As measured, KBr (Fm-3m, NaCl structure, for K) is found to have a vacancy migration energy of 0.65 eV. As measured, KI (for K) is found to have a vacancy migration energy of 0.63 eV. As measured, Au (monovacancy, fast quenched from 700 C) is found to have a vacancy migration energy of 0.87 eV. As measured, NaI (analysis includes long-range electrostatic interactions, for I) is found to have a vacancy migration energy of 0.77 eV.